Experimental results

ZnS (at 3390 nm, cubic (-43m), r41, clamped) was studied experimentally, and its Pockels coefficient equals 1.4 pm/V.
Pb0.92La0.08(Zr0.65Ti0.35)0.98O3 (film, r13, (111)-oriented film on SrTiO3) was studied experimentally, and its Pockels coefficient equals -9 pm/V.